Reported measurements

Ca2MgSi2O7 (P-421m, powder, akermanite) by measurement -> unit cell a = 7.837 Å, c = 5.011 Å
LiAlSi2O6 (spodumene) by measurement -> unit cell a = 9.45 Å, b = 8.39 Å, c = 5.215 Å
Nb3Os (Pm-3n, Cr3Si type (A15)) by measurement -> unit cell a = 5.136 Å
CaAl2Si4O12(H2O)4 (laumontite) by measurement -> unit cell a = 14.75 Å, b = 13.1 Å, c = 7.57 Å
CuFe2O4 (cubic, quenched from above 760 C) by measurement -> unit cell a = 8.37 Å
Pb22Sb26S61 (launayite, pseudocell, natural As-bearing sample) by measurement -> unit cell a = 42.6 Å, b = 8.04 Å, c = 32.3 Å
CuCr1.2S4Sn0.8 (Fd-3m, spinel) by measurement -> unit cell a = 10.125 Å
PbBi4Se1.4Te5.6 (trigonal, annealed at 500 C and quenched) by measurement -> unit cell a = 4.365 Å, c = 23.79 Å
SrSO4 (celestine) by measurement -> unit cell a = 8.36 Å, b = 5.35 Å, c = 6.87 Å
LiCoO2 (R-3m, HT, alpha-NaFeO2 type) by measurement -> unit cell a = 2.817 Å, c = 14.058 Å
K0.13Rb0.87Cl (powder) by measurement -> unit cell a = 6.546 Å
Mo2N (β (L'6)) by measurement -> unit cell a = 4.18 Å, c = 4.02 Å
ZnSe (single lattice constant listed, cubic cell) by measurement -> unit cell a = 5.669 Å
C60 (R-3m, 2D-R rhombohedral polymer, polymerised at 5 GPa, 773 K) by measurement -> unit cell a = 9.22 Å, c = 24.6 Å
SnClBr (PbCl2 type, shock-synthesized) by measurement -> unit cell a = 8.27 Å, b = 10.01 Å
FeSi (cubic) by measurement -> unit cell a = 4.49 Å
Cs2OsCl6 (Fm-3m, cubic) by measurement -> unit cell a = 10.23 Å
Y9.333(SiO4)6O2 (P63/m) by measurement -> unit cell a = 9.4 Å, c = 6.7 Å
Cs2PtCl6 (Fm-3m, K2PtCl6 type) by measurement -> unit cell a = 10.2 Å
Mn (Im-3m, δ, bcc, above 1138 C) by measurement -> unit cell a = 3.08 Å
In (I4/mmm, A6, face-centred tetragonal cell) by measurement -> unit cell a = 4.58 Å, c = 4.94 Å
Ni13P3Sn8 (powder, T4, triclinic Ni13P3Sn8 type) by measurement -> unit cell c = 13.197 Å
Mn2O3 (γ, tetragonal defect spinel) by measurement -> unit cell a = 8.15 Å
LuSi by measurement -> unit cell a = 4.15 Å, c = 3.75 Å